Experimental results

| composition | unit cell, measured |
|---|---|
| Yb2O3 (Ia-3, cubic) | a = 10.435 Å |
| Co6Ga3N (cubic) | a = 3.68 Å |
| K4Zr2Si6O18(H2O)2 (kostylevite) | a = 13.17 Å, b = 11.73 Å, c = 6.56 Å |
| Ce2Zr2O7 (Fd-3m, pyrochlore) | a = 10.713 Å |
| K3Zn2F7 (I4/mmm, Sr3Ti2O7 type) | a = 4.06 Å, c = 21.171 Å |
| RbCd(NO2)3 (perovskite, cubic or pseudocubic cell) | a = 5.375 Å |
| Ca2La2CuTi3O12 (B-site ordered perovskite) | a = 3.873 Å, c = 15.687 Å |
| Ni12P5 (I4/m, Ni12P5 type, LT, annealed at 850 °C, in Ni-P-Sn multiphase sample) | c = 5.072 Å |
| Ti4AlN3 (hexagonal, 633 K) | a = 3 Å, c = 23.447 Å |
| Cs2CrOCl5 (Fm-3m, K2PtCl6 type) | a = 10.19 Å |
| Zr (P63/mmc, α, hcp) | a = 3.238 Å, c = 5.14 Å |
| In2Mo6Se6 (P63/m) | a = 8.88 Å, c = 4.49 Å |